In the laboratory, GdP (Fm-3m, NaCl type) shows a Curie-Weiss temperature of 0 K.

According to lab measurements, CrHPO3(H2O) has a Curie-Weiss temperature of -10 K.

According to lab measurements, CoBr2 has a Curie-Weiss temperature of -6 K.

According to lab measurements, Yb2Ti2O7 has a Curie-Weiss temperature of 0.75 K.